Values from experiment

As measured, Fe (Im-3m, bcc) is found to have an elastic constant C11 of 240 GPa. MgO (1300 K) was studied experimentally, and its elastic constant C11 equals 237 GPa. Nb was studied experimentally, and its elastic constant C11 equals 253 GPa. As measured, KH2PO4 (tetragonal, 293 K) is found to have an elastic constant C11 of 71 GPa. LiCl (Fm-3m, rock-salt, 298 K) was studied experimentally, and its elastic constant C11 equals 49 GPa. Au (adiabatic, 298 K) was studied experimentally, and its elastic constant C11 equals 193 GPa. As measured, Au (Fm-3m, fcc, adiabatic, 298 K) is found to have an elastic constant C11 of 193 GPa. As measured, MgF2 (tetragonal, 298 K) is found to have an elastic constant C11 of 137 GPa. As measured, KCl (298 K) is found to have an elastic constant C11 of 41 GPa. Au (fcc, 298 K) was studied experimentally, and its elastic constant C11 equals 192 GPa. CuCl (300 K) was studied experimentally, and its elastic constant C11 equals 47 GPa. As measured, PbSe (298 K) is found to have an elastic constant C11 of 124 GPa. As measured, NaI (Fm-3m, NaCl type, adiabatic, 298 K) is found to have an elastic constant C11 of 30 GPa. LiF (Fm-3m, NaCl type) was studied experimentally, and its elastic constant C11 equals 119 GPa. As measured, KAl3Si3O10(OH)2 (muscovite) is found to have an elastic constant C11 of 178 GPa. Na (Im-3m, bcc) was studied experimentally, and its elastic constant C11 equals 7.4 GPa.